Experimental results

Measurements on SrO (Fm-3m, film, NaCl type) yield a zone-centre LO phonon of 473 cm⁻¹.
Measurements on GaAs yield a zone-centre LO phonon of 285 cm⁻¹.
Measurements on Si (Fd-3m, TO and LO equal) yield a zone-centre LO phonon of 520 cm⁻¹.
By experiment, one obtains for ZnSe (bulk, unstrained) a zone-centre LO phonon of 252 cm⁻¹.
Measurements on AgCl yield a zone-centre LO phonon of 197 cm⁻¹.
By experiment, one obtains for KI (Fm-3m, NaCl structure, 95 K) a zone-centre LO phonon of 142 cm⁻¹.
By experiment, one obtains for ZnO (E1) a zone-centre LO phonon of 583 cm⁻¹.
By experiment, one obtains for CdTe (film, 2.4 um thick film on Al) a zone-centre LO phonon of 168 cm⁻¹.